Measured properties

By experiment, one obtains for Be (initial density of shock-test samples) a density of 1.85 g/cm³.
By experiment, one obtains for IrP3 a density of 7.354 g/cm³.
Measurements on GaAs (crystalline) yield a density of 5.31 g/cm³.
Measurements on Ga2S3 yield a density of 3.75 g/cm³.
By experiment, one obtains for Ni11As8 (maucherite) a density of 8 g/cm³.
Measurements on Fe (298 K) yield a density of 7.7 g/cm³.
Measurements on CdCr2S4 (Fd-3m, spinel) yield a density of 4.26 g/cm³.
Measurements on As (at STP) yield a density of 5.73 g/cm³.
Measurements on MgO (Fm-3m, polycrystal, rock salt) yield a density of 3.582 g/cm³.
Measurements on CaF2 (Fm-3m, fluorite, approximate specific gravity) yield a density of 3.2 g/cm³.
By experiment, one obtains for La0.18Y1.82O3 a density of 5.13 g/cm³.
By experiment, one obtains for TlBr a density of 7.557 g/cm³.
Measurements on NaK2Ca2TiSi7O19(OH) (tinaksite) yield a density of 2.82 g/cm³.
Measurements on UO (Fm-3m, rock salt, from lattice constant 4.91 A) yield a density of 14.2 g/cm³.
By experiment, one obtains for Ge (diamond, 298 K) a density of 5.327 g/cm³.
By experiment, one obtains for Pu (P21/m, alpha, 298 K) a density of 19.84 g/cm³.